In the laboratory, Bi4Si3O12 (eulytite, given as specific gravity, 298 K) shows a density of 6.6 g/cm³.
In the laboratory, PbO (litharge, tetragonal) shows a density of 9.3 g/cm³.
According to lab measurements, Yb (Im-3m, β, bcc, phase stable above 798 C) has a density of 6.5 g/cm³.
In the laboratory, CaTiSiO5 (sphene, printed as specific gravity) shows a density of 3.5 g/cm³.
According to lab measurements, GeTe (298 K) has a density of 6.2 g/cm³.
According to lab measurements, Fe2TiO5 (Cmcm, pseudobrookite, specific gravity of natural mineral) has a density of 4.4 g/cm³.
According to lab measurements, Cr2O3 (R-3c, eskolaite, corundum type, from X-ray cell) has a density of 5.2 g/cm³.
In the laboratory, OsGe2 (C2/m, monoclinic, OsGe2 type) shows a density of 12 g/cm³.
In the laboratory, Pb9Sb8S21 (semseyite, monoclinic, X-ray density) shows a density of 6.1 g/cm³.
In the laboratory, CaNb2O6 (Pbcn, orthorhombic, directly measured, not X-ray) shows a density of 4.7 g/cm³.
In the laboratory, LaAl4 (tetragonal) shows a density of 4.1 g/cm³.
In the laboratory, Si3N4 (amorphous, film, reactively sputtered at 0.55 Pa, N/Si 1.42) shows a density of 3 g/cm³.
In the laboratory, Ca(ClO4)2(H2O)4 shows a density of 2.1 g/cm³.
In the laboratory, FeS (troilite) shows a density of 4.7 g/cm³.
According to lab measurements, Ca6Fe2(SO4)2.5(B(OH)4)(OH)12(H2O)25 (sturmanite) has a density of 1.9 g/cm³.
According to lab measurements, InN (P63mc, wurtzite) has a density of 7 g/cm³.